Ca1.344Mn1.284Fe0.44Al1.932Si3O12 (garnet, natural grossular-spessartine solid solution) | measured | density 3.92 g/cm³
Ca(ClO2)2 (293 K) | measured | density 2.65 g/cm³
Hg (hexagonal, solid at melting point, 234 K) | measured | density 14.139 g/cm³
V (bcc, 298 K) | measured | density 6 g/cm³
CaNH4PO4(H2O)7 (288 K) | measured | density 1.561 g/cm³
Au0.703Cu0.297 (298 K) | measured | density 16.81 g/cm³
AlN (theoretical (fully dense) density) | measured | density 3.26 g/cm³
Cu2Se (berzelianite, cubic, specific gravity of mineral) | measured | density 7.23 g/cm³
K4MnCl6 (trigonal) | measured | density 2.31 g/cm³
SiC (β, whisker) | measured | density 3.15 g/cm³
Al3Ti (I4/mmm, D0_22) | measured | density 3.36 g/cm³
LaBO3 (P21/m, high-temperature monoclinic, X-ray density) | measured | density 5.12 g/cm³
CuGaS2 (I-42d, chalcopyrite) | measured | density 4.29 g/cm³
NbC (fcc) | measured | density 7.78 g/cm³
ScBO3 (R-3c, calcite) | measured | density 3.47 g/cm³
Nb2Be19 | measured | density 3.15 g/cm³